AsI3 is known to have a band gap of 2.08 eV. $E_g$(Hg3S2I2) = 2.25 eV. Consider Bi4O5I2, which has a band gap of about 2.18 eV. TeI (α)'s band gap is 1.32 eV.